Values from experiment

composition & method & Frenkel pair formation energy [eV] \\
\hline
CaF2 (Fm-3m, fluorite, for F) & experiment & 2.7 \\
BaF2 (Fm-3m, CaF2 type, for F) & experiment & 1.9 \\